Researchers measured Al3(PO4)2(OH)3(H2O)5 (at 589 nm, wavellite, middle principal value) and found that its refractive index is 1.526. When TlBr0.457I0.543 (at 1529 nm) is measured, the refractive index is 2.4066. Researchers measured Sb2O3 (at 589 nm, cation coordination 3, mean if anisotropic) and found that its refractive index is 2.087. When ZrO2 (at 589 nm, least principal value) is measured, the refractive index is 2.13. Researchers measured AgGaSe2 (at 10000 nm, in the basal plane) and found that its refractive index is 2.5939. Researchers measured LaAl3(AsO4)2(OH)6 (at 589 nm, along c) and found that its refractive index is 1.75. Researchers measured HgCl2 (at 589 nm, lower of two listed values) and found that its refractive index is 1.72. When Si3N4 (amorphous, at 632.8 nm) is measured, the refractive index is 2.021. Researchers measured GaAs (at 60000 nm) and found that its refractive index is 3.74. When Si3N4 (amorphous, film, at 190.7 nm, 298 K) is measured, the refractive index is 2.682. When NH4UO2(NO3)3 (at 589 nm, middle principal value) is measured, the refractive index is 1.64. Researchers measured LiSrAlF6 (P-31c, Cr3+-doped laser crystal, along c) and found that its refractive index is 1.407. Researchers measured CuSO4(H2O)5 (at 589 nm, chalcanthite, triclinic, least principal value) and found that its refractive index is 1.5141. Researchers measured YAlO3 (at 589 nm, synthetic crystal, least principal value) and found that its refractive index is 1.94. When AlSb (at photon energy near the band gap, 300 K) is measured, the refractive index is 3.8. Researchers measured Zn2PO4(OH) (P-1, at 589 nm, tarbuttite, least principal value) and found that its refractive index is 1.66. Researchers measured Al23O27N5 (at 9.993e+07 nm, ALON, microwave, at 3 GHz) and found that its refractive index is 3.046. Researchers measured K2Co(SO4)2(H2O)6 (at 486 nm, monoclinic, greatest principal value) and found that its refractive index is 1.5059. Researchers measured Na2SiO3(H2O)9 (at 589 nm, greatest principal value) and found that its refractive index is 1.46. Researchers measured Cr2O3 (at 589 nm, hexagonal, least principal value) and found that its refractive index is 2.47. When GaN (hexagonal) is measured, the refractive index is 2.4. When CdS (at 1400 nm, along c, 298 K) is measured, the refractive index is 2.321. When Zn2(AsO4)(OH) (at 589 nm, adamite, natural, Laurium, Greece, least principal value) is measured, the refractive index is 1.708. Researchers measured BeO (at 440 nm, along c, 295.55 K) and found that its refractive index is 1.7456. Researchers measured Tb (at 633 nm) and found that its refractive index is 1.72. Researchers measured NaCl (film, evaporated film) and found that its refractive index is 1.54. When CeO2 (film, at 550 nm, dip-coated film) is measured, the refractive index is 2.11. When K2Ca23Si12O48 (at 589 nm, least principal value) is measured, the refractive index is 1.694. Researchers measured SiO2 (amorphous, at 7936.5 nm, vitreous silica) and found that its refractive index is 0.47. Researchers measured Al2Si4O10(OH)2 (at 589 nm, pyrophyllite, greatest principal value, 298 K) and found that its refractive index is 1.6. Researchers measured Al6Si2O13 and found that its refractive index is 1.64. Researchers measured ZnS (at 450 nm) and found that its refractive index is 2.47.